Values from experiment

formula	standard entropy (measured) [J/(mol K)]
NbO (298 K)	46.05
Mg2SiO4 (298.15 K)	95.14
CaAl2Al2Si2O10(OH)2 (margarite, 298 K)	265.08
Eu (cubic, 298 K)	77.8